| formula | Young's modulus [GPa], lab-measured |
|---|---|
| Nb (Im-3m, polycrystal, bcc, commercial purity, 298 K) | 104 |